Measured properties

| formula | static permittivity, measured |
|---|---|
| AlN | 9.76 |
| ZnSe (zincblende) | 9.2 |
| ZnGa2O4 (ceramic, at 9 GHz, depends on ceramic density) | 9.8 |
| BaTiO3 (tetragonal, stress or strain condition not marked, along c) | 100 |